Experiments find that C (Fd-3m, diamond, triply degenerate optic mode) has a zone-centre TO phonon of 1332 cm⁻¹.
Experiments find that KCl0.47Br0.53 has a zone-centre TO phonon of 137 cm⁻¹.
Experiment gives KCl a zone-centre TO phonon of 138 cm⁻¹.
Experiment gives BaF2 a zone-centre TO phonon of 184 cm⁻¹.
Experiments find that SrO has a zone-centre TO phonon of 227 cm⁻¹.
Experiment gives Ge (zone-centre Raman mode, TO and LO degenerate, 80 K) a zone-centre TO phonon of 304.5 cm⁻¹.
Experiments find that CaF2 (Fm-3m, fluorite) has a zone-centre TO phonon of 259 cm⁻¹.
Experiments find that InSb (cubic, 298 K) has a zone-centre TO phonon of 179.1 cm⁻¹.